## C (Fd-3m, film, diamond, n-type, P-doped 5e17 cm-3, {111} CVD film, Hall, 298 K)
Experimental results
electron mobility: 410 cm²/(V s)

## InP (1.8e+15 carriers per cm³, n-type, Fe-doped, partly compensated, LEC-grown, Hall, 77 K)
Experimental results
electron mobility: 23211 cm²/(V s)